{"formula": "CdF2 (Fm-3m, fluorite)", "source": "lab-measured", "zone-centre LO phonon [cm⁻¹]": 381}
{"formula": "AgBr (low-temperature value where available)", "source": "lab-measured", "zone-centre LO phonon [cm⁻¹]": 139}
{"formula": "ZnSe (F-43m, zincblende, 298 K)", "source": "lab-measured", "zone-centre LO phonon [cm⁻¹]": 250}
{"formula": "Mg2Si (free-carrier Drude term subtracted, 300 K)", "source": "lab-measured", "zone-centre LO phonon [cm⁻¹]": 350}
{"formula": "RbBr (Fm-3m, NaCl type)", "source": "lab-measured", "zone-centre LO phonon [cm⁻¹]": 127}
{"formula": "Ga0.508In0.492P (film, GaP-like mode, partially ordered alloy, 298 K)", "source": "lab-measured", "zone-centre LO phonon [cm⁻¹]": 385.9}
{"formula": "BaO (cubic)", "source": "lab-measured", "zone-centre LO phonon [cm⁻¹]": 425}
{"formula": "CdTe0.9Se0.1 (main mode of mixed crystal, 293 K)", "source": "lab-measured", "zone-centre LO phonon [cm⁻¹]": 163.5}
{"formula": "GaN (P63mc, film, wurtzite, A1, undoped sol-gel film on AlN/Si)", "source": "lab-measured", "zone-centre LO phonon [cm⁻¹]": 730}
{"formula": "AgI (P63mc, β, wurtzite, E1)", "source": "lab-measured", "zone-centre LO phonon [cm⁻¹]": 124}
{"formula": "NH4Cl (solid)", "source": "lab-measured", "zone-centre LO phonon [cm⁻¹]": 275}
{"formula": "ZnS", "source": "lab-measured", "zone-centre LO phonon [cm⁻¹]": 350}
{"formula": "ZnSe (F-43m, zincblende, 300 K)", "source": "lab-measured", "zone-centre LO phonon [cm⁻¹]": 256}
{"formula": "MnO", "source": "lab-measured", "zone-centre LO phonon [cm⁻¹]": 552}
{"formula": "InAs", "source": "lab-measured", "zone-centre LO phonon [cm⁻¹]": 240.2}
{"formula": "GaN (P63mc, film, wurtzite, A1, homoepitaxial)", "source": "lab-measured", "zone-centre LO phonon [cm⁻¹]": 735}
{"formula": "ZnS (F-43m, sphalerite, natural grains in sulfide ore, 298 K)", "source": "lab-measured", "zone-centre LO phonon [cm⁻¹]": 350}
{"formula": "InSb (at liquid helium temperature)", "source": "lab-measured", "zone-centre LO phonon [cm⁻¹]": 197}
{"formula": "KF (Fm-3m)", "source": "lab-measured", "zone-centre LO phonon [cm⁻¹]": 330}
{"formula": "ZnTe (20 K)", "source": "lab-measured", "zone-centre LO phonon [cm⁻¹]": 210}
{"formula": "GaSb (zincblende)", "source": "lab-measured", "zone-centre LO phonon [cm⁻¹]": 241}
{"formula": "ZnO (P63mc, wurtzite, E1)", "source": "lab-measured", "zone-centre LO phonon [cm⁻¹]": 579}
{"formula": "ZnS (P63mc, wurtzite, A1)", "source": "lab-measured", "zone-centre LO phonon [cm⁻¹]": 352}
{"formula": "GaN (P63mc, wurtzite, polar optical phonon)", "source": "lab-measured", "zone-centre LO phonon [cm⁻¹]": 736}
{"formula": "ZnS (F-43m, zincblende)", "source": "lab-measured", "zone-centre LO phonon [cm⁻¹]": 351}
{"formula": "GaP (298 K)", "source": "lab-measured", "zone-centre LO phonon [cm⁻¹]": 410}
{"formula": "Ga0.47In0.53As (GaAs-like mode of two-mode alloy)", "source": "lab-measured", "zone-centre LO phonon [cm⁻¹]": 271}
{"formula": "GaN (P63mc, wurtzite, E1)", "source": "lab-measured", "zone-centre LO phonon [cm⁻¹]": 746}
{"formula": "GaN (P63mc, film, wurtzite, A1, zero-pressure value of linear fit)", "source": "lab-measured", "zone-centre LO phonon [cm⁻¹]": 736.5}
{"formula": "HgSe (298 K)", "source": "lab-measured", "zone-centre LO phonon [cm⁻¹]": 163}
{"formula": "GaP (300 K)", "source": "lab-measured", "zone-centre LO phonon [cm⁻¹]": 403}
{"formula": "CdS (1.6 K)", "source": "lab-measured", "zone-centre LO phonon [cm⁻¹]": 304}